Experimental results

In the laboratory, SiO2 (amorphous, film, at 600 nm, 321.5 nm film grown on Si, Sellmeier fit) shows a refractive index of 1.5.

According to lab measurements, (NH4)2UO2(NO3)4 (at 589 nm, least principal value) has a refractive index of 1.5.

In the laboratory, KAuClBr3 (at 589 nm, middle principal value) shows a refractive index of 2.1.

According to lab measurements, TiO2 (P42/mnm, at 546.1 nm, rutile, in the basal plane, 293 K) has a refractive index of 2.6.

In the laboratory, ZnO (at 589 nm, zincite, single listed value) shows a refractive index of 2.

According to lab measurements, Na2SO4(H2O)10 (single listed value) has a refractive index of 1.4.

According to lab measurements, Pd (at 579 nm, face-centered cubic) has a refractive index of 1.6.

In the laboratory, Re (at 589 nm) shows a refractive index of 3.

According to lab measurements, Mn9Zn6Sb2Si4O28 (P-1, at 589 nm, yeatmanite, greatest principal value) has a refractive index of 1.9.

In the laboratory, CaTh(PO4)2(H2O) (P6222, at 589 nm, brockite, natural mineral, minor rare earths and carbonate, along c) shows a refractive index of 1.7.

According to lab measurements, Ge (approximate, between 1 and 10 um) has a refractive index of 4.

In the laboratory, SiO2 (amorphous, at 650 nm, fused quartz) shows a refractive index of 1.5.